Experimental results

## CaLi2 (P63/mmc, MgZn2 type (C14))
Measured results
unit cell: a = 6.261 Å, c = 10.25 Å

## TlCuF3 (powder, tetragonal distorted perovskite, larger tetragonal cell, 298 K)
Measured results
unit cell: a = 6.083 Å, c = 7.866 Å

## CeCo12B6 (R-3m, SrNi12B6 type, 298 K)
Measured results
unit cell: a = 9.479 Å

## Nb2O5 (powder, N)
Measured results
unit cell: a = 28.53 Å, b = 3.827 Å, c = 17.58 Å

## YbFe0.75Mo0.25O3 (orthorhombic)
Measured results
unit cell: a = 5.252 Å, b = 5.543 Å, c = 7.554 Å

## Cs2AgI3 (K2CuCl3 type)
Measured results
unit cell: a = 14.39 Å, b = 15.16 Å, c = 5.02 Å

## Ca10(PO4)1.5(VO4)4.5(OH)2 (P63/m, apatite)
Measured results
unit cell: a = 9.671 Å, c = 6.973 Å

## CuInS2 (I-42d, tetragonal)
Measured results
unit cell: a = 5.517 Å, c = 11.122 Å

## LaSrCuAlO5
Measured results
unit cell: a = 7.922 Å, b = 11.02 Å, c = 5.423 Å

## GdSi (FeB type)
Measured results
unit cell: a = 7.973 Å, b = 3.858 Å, c = 5.753 Å

## BaMnO3 (BaNiO3 type, low-temperature form)
Measured results
unit cell: a = 5.7 Å, c = 4.8 Å

## BaFe12O19 (powder)
Measured results
unit cell: a = 5.891 Å, c = 23.206 Å

## GeSe0.75Te0.25 (hexagonal, short-c polytype)
Measured results
unit cell: a = 3.82 Å, c = 15.62 Å

## Sr (P63/mmc, hcp, 688 K)
Measured results
unit cell: a = 4.33 Å, c = 7.05 Å

## AgCuSe (P4/nmm, Cu2Sb type)
Measured results
unit cell: a = 4.08 Å, c = 6.29 Å

## TbRu2Ge2 (I4/mmm, CeAl2Ga2 type)
Measured results
unit cell: a = 4.221 Å, c = 9.879 Å